Experimental results

| composition | Young's modulus [GPa], experimental |
|---|---|
| SiO2 (amorphous, optical fiber, typical value) | 73 |
| W (wire, 13 um diameter) | 407 |
| Al2O3 (substrate) | 415 |
| MoSi2 (293 K) | 421.69 |